LiBaH3 (perovskite type) | measured | unit cell a = 4.02 Å
BiCoO3 (P4mm, tetragonal) | measured | unit cell a = 3.73 Å, c = 4.72 Å
Mn68.9Ni28.8Sn2.3 (powder, fcc γ, post-annealed, secondary phase in Mn50Ni40Sn10, 298 K) | measured | unit cell a = 3.71 Å
TiSb (hexagonal) | measured | unit cell a = 4.07 Å, c = 6.31 Å